Values from experiment

Researchers measured KFeSe2 and found that its monoclinic angle β is 114 °. When SrGa2Si2O8 (feldspar (celsian-like)) is measured, the monoclinic angle β is 115 °. When Al2Si2O5(OH)4 (nacrite) is measured, the monoclinic angle β is 114 °. When MnOOH (manganite (γ), B21/d setting) is measured, the monoclinic angle β is 90 °. When TlHoSe2 (monoclinic) is measured, the monoclinic angle β is 110 °. Researchers measured KAlSi3O8 (orthoclase) and found that its monoclinic angle β is 116 °. Researchers measured S4N4(Sb3F14)(SbF6) and found that its monoclinic angle β is 110 °. Researchers measured MoCl3 (monoclinic layered polymorph) and found that its monoclinic angle β is 124 °. When Na2O2(H2O)8 (monoclinic) is measured, the monoclinic angle β is 111 °. Researchers measured Pb9Sb8S21 (semseyite) and found that its monoclinic angle β is 106 °. When H2O (ice V, high-pressure phase held at 1 atm, 98 K) is measured, the monoclinic angle β is 109 °. When Dy(OH)WO4 (monoclinic P21/c) is measured, the monoclinic angle β is 115 °. Researchers measured Pr2(SO4)3(H2O)5 and found that its monoclinic angle β is 100 °. When Na3Au(S2O3)2(H2O)2 is measured, the monoclinic angle β is 99 °. When Mg3Si4O10(OH)2 (talc 2M1, 298 K) is measured, the monoclinic angle β is 100 °. Researchers measured IrF5 (RhF5 type) and found that its monoclinic angle β is 100 °.